According to lab measurements, MgO (anion vacancy, for O) has a vacancy migration energy of 62 kcal/mol.
According to lab measurements, KCl (for K) has a vacancy migration energy of 16.3 kcal/mol.
In the laboratory, CsBr (cation vacancy, for Cs) shows a vacancy migration energy of 13 kcal/mol.
According to lab measurements, BaF2 (anion vacancy, for F) has a vacancy migration energy of 13 kcal/mol.
According to lab measurements, AgI (β, cation vacancy, for Ag) has a vacancy migration energy of 11.3 kcal/mol.
In the laboratory, LiF (for Li) shows a vacancy migration energy of 16 kcal/mol.